Q: What Schottky barrier for electrons has been measured for Si (n-type, with Pd, 300 K)?
A: 0.75 eV.

Task: give the experimental result for Ge (n-type, no sulfur implant, with NiGe).
Answer: Schottky barrier for electrons 0.61 eV

Task: give the experimental result for Si (n-type, typical value, with PtSi).
Answer: Schottky barrier for electrons 0.84 eV

Q: What Schottky barrier for electrons has been measured for ZnO ((000-1) face, remote oxygen plasma cleaned, ideality factor 1.03, with Au)?
A: 0.6 eV.

Task: give the experimental result for SiC ((0001) face, 6H, n-type, 15 A Cu deposited at room temperature, with Cu, 298 K).
Answer: Schottky barrier for electrons 0.6 eV

Q: What Schottky barrier for electrons has been measured for Ge (n-type Ge, no interlayer, with Fe)?
A: 0.61 eV.

Q: What Schottky barrier for electrons has been measured for GaAs (film, (001) face, 2e+17 carriers per cm³, n-type, (2x4) As-rich surface, 1x4 interfacial superstructure, with Sb)?
A: 0.68 eV.

Q: What Schottky barrier for electrons has been measured for SiC (P63mc, (0001) face, 6H, n-type, contact is few-layer graphene of 5-6 monolayers, with C)?
A: 0.3 eV.

Task: give the experimental result for ZnSe (n-type, highest reported value, with Cu, 300 K).
Answer: Schottky barrier for electrons 1.1 eV

Q: What Schottky barrier for electrons has been measured for Si ((100) face, SOI layer, ideality factor 1.07, with Pt)?
A: 0.85 eV.

Q: What Schottky barrier for electrons has been measured for GaN (approximate value, with TaN)?
A: 0.7 eV.

Q: What Schottky barrier for electrons has been measured for GaAs ((100) face, n-type, with Fe)?
A: 0.8 eV.

Task: give the experimental result for TiO2 (approximate, after annealing in air at 250 C for 1 h, with Ag).
Answer: Schottky barrier for electrons 0.9 eV

Task: give the experimental result for ZnO (5e+16 carriers per cm³, n-type, O2/He plasma-treated surface, with Au).
Answer: Schottky barrier for electrons 0.67 eV

Task: give the experimental result for SiO2 (amorphous, film, with Mg).
Answer: Schottky barrier for electrons 2.4 eV

Task: give the experimental result for Si (thick diode, with Cu).
Answer: Schottky barrier for electrons 0.61 eV

Task: give the experimental result for Si ((111) face, n-type, 7x7 surface, Pb adlayer deposited at room temperature, with Pb, 298 K).
Answer: Schottky barrier for electrons 0.87 eV

Task: give the experimental result for SiC (P63mc, 4H, n-type, with Ti0.58W0.42, 573 K).
Answer: Schottky barrier for electrons 1.24 eV

Q: What Schottky barrier for electrons has been measured for Si (with Fe)?
A: 0.65 eV.

Task: give the experimental result for GaP ((100) face, n-type, chemically etched, heated to 120 C in vacuum before metallisation, with Al, 300 K).
Answer: Schottky barrier for electrons 0.96 eV

Q: What Schottky barrier for electrons has been measured for GaP (n-type, extrapolated to 0 K, with Au)?
A: 1.25 eV.

Q: What Schottky barrier for electrons has been measured for GaN (film, with Ti)?
A: 0.58 eV.

Task: give the experimental result for SiC (P63mc, 6H, n-type, as-deposited contact, with Co).
Answer: Schottky barrier for electrons 0.79 eV

Q: What Schottky barrier for electrons has been measured for Si ((100) face, ideality factor 1.01, with Pt)?
A: 0.91 eV.